Values from experiment

RbFeS2 | lab-measured | unit cell a = 7.223 Å, b = 11.725 Å, c = 5.43 Å
CaAlSiN3 (orthorhombic) | lab-measured | unit cell a = 9.781 Å
Lu2Fe17C2.5 (P63/mmc, Th2Ni17 type, C content approximate, 298 K) | lab-measured | unit cell a = 8.57 Å, c = 8.42 Å
Ni10P3Sn5 (Ni10P3Sn5 type, triclinic, in Ni-P-Sn sample annealed at 200 °C) | lab-measured | unit cell c = 10.109 Å